Laboratory data

formula	melting point (measured) [°C]
GeO2 (β, hexagonal)	1116